FeSiO3 (at 589 nm, clinoferrosilite, least principal value) by measurement -> refractive index 1.8
CsClO4 (at 589 nm, greatest principal value, 298 K) by measurement -> refractive index 1.5
TiO2 (I41/amd, at 589 nm, anatase, single value) by measurement -> refractive index 2.5
In2O3 (Ia-3, at 589.3 nm, cubic, Tl2O3 type) by measurement -> refractive index 2.1